Reported measurements

According to lab measurements, KCl (298 K) has an elastic constant C11 of 41 GPa. According to lab measurements, Ca3Rh4Sn13 (200 K) has an elastic constant C11 of 139 GPa. In the laboratory, C (Fd-3m, diamond, 300 K) shows an elastic constant C11 of 991 GPa. In the laboratory, Au (gold, 298 K) shows an elastic constant C11 of 191 GPa. According to lab measurements, Ni (298 K) has an elastic constant C11 of 244 GPa. In the laboratory, Ni2MnGa shows an elastic constant C11 of 152 GPa. According to lab measurements, MgO has an elastic constant C11 of 297 GPa. According to lab measurements, Cu3Au (adiabatic, 298 K) has an elastic constant C11 of 191 GPa. In the laboratory, Si (Fd-3m, diamond, 1164 K) shows an elastic constant C11 of 152 GPa. In the laboratory, Fe (α, 298 K) shows an elastic constant C11 of 226 GPa. In the laboratory, C (diamond) shows an elastic constant C11 of 1080 GPa. According to lab measurements, LiF (300 K) has an elastic constant C11 of 111 GPa.